- Gd1.2Mo6Se8 (Chevrel phase, upper end of transition width, zero pressure): superconducting temperature (experimental) 5.59 K